Experimental results

compound, source, shear modulus [GPa]
Ce (γ), experimental, 12
"MgSiO3 (perovskite, VRH aggregate from single-crystal moduli, 298 K)", experimental, 184
"Ni87P13 (amorphous, 523 K)", experimental, 40
Cu3SbSe4 (298 K), experimental, 19
Fe3Al2(SiO4)3 (almandine garnet), experimental, 99
"Pd (Fm-3m, (111) face, fcc, single-crystal shear modulus for slip in the {111} plane, not polycrystal average)", experimental, 36
NaCl (isotropic average of single-crystal elastic constants), experimental, 15
"Y3Al5O12 (Ia-3d, ceramic, garnet, Nd-doped laser ceramic)", experimental, 116